| compound | density [g/cm³], experimental |
|---|---|
| PbO (massicot (orthorhombic)) | 9.6 |
| BeAl2O4 (chrysoberyl, natural mineral, specific gravity) | 3.7 |